Measured properties

Nd2O3 (hexagonal, 298 K) was studied experimentally, and its density equals 7.24 g/cm³.